In0.53Ga0.47As (lattice-matched to InP) | measured | static permittivity 13.6
Sb2S3 (in the basal plane, 90 K) | measured | static permittivity 22
RbH2AsO4 (clamped (constant strain), in the basal plane) | measured | static permittivity 39
SiO2 (amorphous, approximate, 298 K) | measured | static permittivity 3.9
NaNO2 (orthorhombic, eps33, clamped, along c) | measured | static permittivity 4.18
YDyBaCuO5 (ceramic, microwave frequency) | measured | static permittivity 14
Zn1.6Ti0.45Zr0.15Fe0.8O4 (α) | measured | static permittivity 36
Na0.5Bi4.5Ti4O15 (at 1 kHz) | measured | static permittivity 153
Ba0.7Sr0.3TiO3 (ceramic, at 1 kHz, 91-98% dense, 298 K) | measured | static permittivity 1868
SnO2 (approximate value) | measured | static permittivity 10
CuBr (F-43m, sphalerite) | measured | static permittivity 7.9
CuCl (constant strain) | measured | static permittivity 8.3
BeO (ceramic, at 1 MHz, substrate ceramic, 298 K) | measured | static permittivity 6.4
Bi3NbO7 (ceramic, tetragonal fluorite, at microwave frequency) | measured | static permittivity 90
Ba2Sr2Sm2Ti6.5Ta3.5O28.75 (ceramic, at microwave (GHz) frequency) | measured | static permittivity 114
BaLa4Ti4O15 (ceramic, microwave) | measured | static permittivity 46
PbTe (Fm-3m, NaCl type, 300 K) | measured | static permittivity 380
P (red, at 0.1 MHz) | measured | static permittivity 6.4
Sr0.25Ba0.75Nb2O6 (tungsten bronze, at 15 MHz, along c, 298 K) | measured | static permittivity 120
BeO (ceramic, at 48-62 Hz, dense ceramic grade C 810) | measured | static permittivity 7
Ca(Fe0.5Nb0.5)O3 (ceramic, at 8.2 GHz) | measured | static permittivity 36.8
Ba2NaNb5O15 (free (constant stress), along c, 303 K) | measured | static permittivity 51
NaCl (dc, 298 K) | measured | static permittivity 5.9
BaTi0.89Sn0.11O3 (ceramic, R-O-T-C phase convergence, near four-phase convergence point, 298 K) | measured | static permittivity 12000
NiO (film, thermally oxidised film) | measured | static permittivity 14
H2O (ice, at 40 to 80 Hz, 271 K) | measured | static permittivity 93.9
BaTiO3 (clamped, at 250 MHz, along a, 298 K) | measured | static permittivity 2300
PbZr0.52Ti0.48O3 (film, at 1 kHz, approximate) | measured | static permittivity 1400
Ba3Zr0.0645Ni0.1625Zn0.816Ta1.957O9 (ceramic, perovskite, at microwave frequency) | measured | static permittivity 28.7
KAl2(AlSi3O10)(OH)2 (muscovite, at 100 Hz-3 GHz, 299 K) | measured | static permittivity 5.4
SiC | measured | static permittivity 9.5
PbTiO3 (ceramic, poled, approximate value) | measured | static permittivity 200